Nb3Te4
Bandgap: 0 eV

cerium sesquitelluride (Ce2Te3)
Bandgap: 1.2 eV